Reported measurements

compound, source, hyperfine field [T]
"Sr0.7Nd0.3Fe10.7Co0.3O19 (P63/mmc, powder, magnetoplumbite, 2b site, nominal Fe-deficient composition, for Fe, 298 K)", experimental, 41.1